[measured] Fe0.5Li0.5Cr2O4 (spinel): Curie temperature = 80 °C
[measured] MnBi (approximate value, near 50 at.% Bi): Curie temperature = 370 °C
[measured] Fe81Co9Zr10 (amorphous): Curie temperature = 197 °C
[measured] Fe72Co8B15Si5 (amorphous): Curie temperature = 470 °C
[measured] Cu0.5Fe2.5O4 (Fd-3m, polycrystal, spinel, quenched from 1150 °C): Curie temperature = 348 °C
[measured] Ba0.5Sr0.5Fe11.2Zn0.4Ti0.4O19 (powder, minor secondary phase present): Curie temperature = 380 °C
[measured] Fe2.27Ti0.58Al0.07Mg0.06Mn0.02O4 (spinel, synthetic, unoxidized titanomagnetite): Curie temperature = 125 °C
[measured] MgFe2O4 (spinel, fraction 0.09 of A sites occupied by Mg): Curie temperature = 410 °C
[measured] CrO2 (approximate): Curie temperature = 120 °C
[measured] Fe2.4Ti0.6O4 (titanomagnetite): Curie temperature = 150 °C
[measured] CoFe2O4 (powder, inverse spinel): Curie temperature = 520 °C
[measured] CrO2 (powder, compressed powder): Curie temperature = 113.5 °C
[measured] Mn0.547Zn0.372Fe2.081O4 (Fd-3m, ceramic, spinel): Curie temperature = 150 °C
[measured] AlMnCu2 (Heusler alloy): Curie temperature = 310 °C
[measured] La0.75Sr0.25MnO3: Curie temperature = 80 °C
[measured] Fe2O3 (R-3c, α, hematite, corundum type, weak ferromagnetism disappears): Curie temperature = 675 °C
[measured] Mn0.95Ga0.98Ge1.07 (P4/nmm, film, MnAlGe type): Curie temperature = 200 °C
[measured] Fe: Curie temperature = 782 °C
[measured] Fe73.7Si16.6Al9.7 (Sendust, nominal composition from wt%): Curie temperature = 500 °C
[measured] Fe0.468Ni0.312Si0.08B0.14 (amorphous): Curie temperature = 400 °C
[measured] Ni0.5Zn0.5Fe2O4 (ceramic, spinel): Curie temperature = 250 °C
[measured] Fe4N: Curie temperature = 480 °C
[measured] Fe3C (cementite, approximate): Curie temperature = 230 °C
[measured] Fe0.715Ni0.285 (fcc): Curie temperature = 155 °C